Reported measurements

## TiSeTe (P-3m1, CdI2 type)
Experimental results
density: 5.79 g/cm³

## ReP4 (Pbca, orthorhombic, 298 K)
Experimental results
density: 6.6 g/cm³

## CaSO4 (Cmcm, anhydrite)
Experimental results
density: 2.98 g/cm³

## Ba2P2O7 (orthorhombic, 293 K)
Experimental results
density: 3.9 g/cm³

## Sb2Te3 (rhombohedral)
Experimental results
density: 6.505 g/cm³

## Sb (rhombohedral)
Experimental results
density: 6.62 g/cm³

## NiAl (body-centred cubic)
Experimental results
density: 5.86 g/cm³

## CaAl2(CO3)2(OH)4(H2O)3 (P-1, alumohydrocalcite, measured specific gravity)
Experimental results
density: 2.23 g/cm³

## CaSO4 (Tm-doped phosphor)
Experimental results
density: 2.95 g/cm³

## CoGe1.5S1.5 (rhombohedral, calculated from X-ray cell)
Experimental results
density: 5.55 g/cm³

## Al2Si2O5(OH)4 (Cc, nacrite, from X-ray cell)
Experimental results
density: 2.602 g/cm³

## LiFePO4 (triphyline, Fe end member, specific gravity)
Experimental results
density: 3.58 g/cm³